Laboratory data

Pb (fcc, 273 K) by measurement -> resistivity 19.3 μΩ cm